formula	unit cell (experimental)
Tb2TiO5 (powder, orthorhombic, 873 K)	a = 10.45 Å, b = 11.28 Å, c = 3.75 Å
Ir2Si (Ni2Si type)	a = 7.62 Å, b = 5.28 Å, c = 3.99 Å
Cd(OH)2 (P-3m1, brucite type)	a = 3.5 Å
HfTe2 (P-3m1, CdI2 type)	a = 3.95 Å, c = 6.66 Å
LiAl11O17 (beta alumina, ideal formula; beta alumina normally has excess cation)	a = 5.59 Å, c = 22.64 Å
CaTlP3O9 (monoclinic, P21/n setting)	a = 7.47 Å, b = 12.52 Å, c = 9.91 Å
Fe (δ, bcc, phase stable above 1400 C)	a = 2.94 Å
La4Ge3S12 (trigonal La4Ge3S12 type)	a = 19.4 Å, c = 8.1 Å
NiAs (P63/mmc, NiAs type (B8))	a = 3.62 Å, c = 5.05 Å
Ti5Te8 (B8 type, hexagonal, B8 subcell)	a = 3.85 Å, c = 6.38 Å
CeSi	a = 8.3 Å, b = 3.96 Å, c = 5.96 Å
KMg(H2O)6Br3 (perovskite, distorted perovskite, multiple cell)	a = 13.59 Å, b = 6.8 Å, c = 6.8 Å
TiB (phase in Ti-TiB composite sintered at 1100 C, 10% B precursor)	a = 4.56 Å, b = 6.13 Å, c = 3.05 Å
La0.7Ca0.2MnO3 (orthorhombic perovskite, 298 K)	a = 5.47 Å, b = 5.48 Å, c = 7.73 Å
La0.7Sr0.3Ga0.8Zr0.2O3 (ceramic, orthorhombic perovskite, oxygen-deficient, O3-delta, 298 K)	a = 7.88 Å, b = 5.56 Å, c = 5.59 Å
HoRh3B2 (ErIr3B2 type)	a = 5.37 Å, b = 9.31 Å, c = 3.1 Å
Ca10(VO4)6F2 (P63/m, apatite)	a = 9.68 Å, c = 7.01 Å
YFe2 (Fd-3m, MgCu2 type)	a = 7.35 Å
GaSb (F-43m, sphalerite, 298 K)	a = 6.1 Å
(Sn0.94Bi0.06Se)1.127VSe2 (film, misfit layer)	c = 12.01 Å
Rb2WO3Cl4 (powder, cubic)	a = 9.81 Å
Na(ClO3)0.15(BrO3)0.85 (303 K)	a = 6.69 Å
Mn15Si26 (I-42d, 298 K)	c = 65.55 Å
VC	a = 4.16 Å
PbBi4S7 (monoclinic)	a = 13.25 Å, b = 12.04 Å, c = 4.03 Å
ThSiO4 (I41/amd, zircon)	a = 7.1 Å, c = 6.3 Å
Ag2HgSnS4 (orthorhombic)	b = 7.03 Å
LiY9(SiO4)6O2 (P63/m, apatite, 295 K)	a = 9.34 Å, c = 6.73 Å
YbTe (Fm-3m, NaCl type)	a = 6.35 Å
Ca2P2O7 (α)	a = 12.66 Å, b = 8.54 Å, c = 5.32 Å
TiS1.7Se0.3	a = 3.42 Å, c = 5.75 Å
Cs2Pt(CN)4F0.19 (body-centered orthorhombic)	a = 5.77 Å, b = 12.77 Å, c = 13.38 Å